| composition | heat capacity [J/(mol K)], lab-measured |
|---|---|
| Cu (printed as Cv, plotted as constant-pressure data, 300 K) | 24.44 |
| Ca2SiO4 (γ, prepared from reagent-grade calcium carbonate and silica, 298.15 K) | 126.8 |
| Mn3O4 (I41/amd, hausmannite, 298 K) | 139.7 |
| Dy2O3 (Ia-3, Mn2O3 type, 298 K) | 115.6 |
| NiTiO3 (298 K) | 99.3 |
| KBH4 (298 K) | 96.2 |
| InAs (zincblende, 298 K) | 47.6 |
| Al(NO3)3(H2O)6 (298.15 K) | 433.04 |